{"formula": "K2AlF5 (K2FeF5 type)", "source": "measured", "unit cell": "a = 19.6 Å, b = 12.6 Å, c = 7.1 Å"}
{"formula": "CaCl2 (CaCl2 type)", "source": "measured", "unit cell": "a = 6.259 Å, b = 6.444 Å, c = 4.17 Å"}
{"formula": "EuBa2Cu3O7 (nominal O7)", "source": "measured", "unit cell": "a = 3.845 Å"}
{"formula": "Bi2Te3", "source": "measured", "unit cell": "a = 4.38 Å"}
{"formula": "BiCl3 (β, axes in Pn2_1a setting)", "source": "measured", "unit cell": "a = 7.641 Å, b = 9.172 Å, c = 6.291 Å"}
{"formula": "Ba(Mg0.33Ta0.67)O3 (hexagonal ordered Ba(Sr0.33Ta0.67)O3 type)", "source": "measured", "unit cell": "a = 5.782 Å, c = 7.067 Å"}
{"formula": "In8.38Pb5Bi1.62S20 (monoclinic)", "source": "measured", "unit cell": "a = 27.065 Å, b = 3.882 Å, c = 15.683 Å"}
{"formula": "BaUO3 (Pm-3m, cubic perovskite)", "source": "measured", "unit cell": "a = 4.4 Å"}
{"formula": "Sr2(VO)(PO4)2", "source": "measured", "unit cell": "a = 6.744 Å, b = 15.866 Å, c = 7.032 Å"}
{"formula": "C (monolayer, graphene, along a)", "source": "measured", "unit cell": "a = 2.5 Å"}
{"formula": "GaN (P63mc, 5e+19 carriers per cm³, wurtzite, platelets grown at high pressure, high free-electron concentration, 298 K)", "source": "measured", "unit cell": "a = 3.189 Å, c = 5.186 Å"}
{"formula": "Sn (β (tetragonal), 293 K)", "source": "measured", "unit cell": "a = 5.82 Å, c = 3.179 Å"}
{"formula": "Ba2P2O7 (α, orthorhombic)", "source": "measured", "unit cell": "a = 9.35 Å, b = 13.87 Å, c = 5.61 Å"}
{"formula": "ThPdIn (P-62m, Fe2P type, along c)", "source": "measured", "unit cell": "c = 4.19 Å"}
{"formula": "YBa2Cu3O7 (orthorhombic, average of several investigators)", "source": "measured", "unit cell": "a = 3.827 Å, b = 3.882 Å, c = 11.682 Å"}
{"formula": "FeO (Fm-3m, rock salt, 299 K)", "source": "measured", "unit cell": "a = 4.299 Å"}
{"formula": "MnPt (powder, 293 K)", "source": "measured", "unit cell": "a = 4.003 Å, c = 3.671 Å"}
{"formula": "YPO4 (I41/amd, xenotime)", "source": "measured", "unit cell": "a = 6.89 Å, c = 6.04 Å"}
{"formula": "Ho2O2SO4 (powder, orthorhombic)", "source": "measured", "unit cell": "c = 12.73 Å"}
{"formula": "CuGa0.5In0.5Se2 (F-43m, film, sphalerite, cubic sphalerite subcell, spray pyrolysis)", "source": "measured", "unit cell": "a = 5.73 Å"}
{"formula": "Sn2ClF3", "source": "measured", "unit cell": "a = 7.88 Å, b = 7.88 Å, c = 7.88 Å"}
{"formula": "TaSr2PrCu2O8 (TaBa2LaCu2O8 type, nominal oxygen content, slightly deficient, 298 K)", "source": "measured", "unit cell": "a = 3.89 Å, c = 11.713 Å"}
{"formula": "MnS (Fm-3m, NaCl type)", "source": "measured", "unit cell": "a = 5.224 Å"}
{"formula": "Fe2Al3(AlSi5O18) (cordierite, orthorhombic)", "source": "measured", "unit cell": "c = 9.287 Å"}